K4Th(MoO4)4 (tetragonal scheelite superstructure) was studied experimentally, and its unit cell equals a = 11.593 Å, c = 13.07 Å.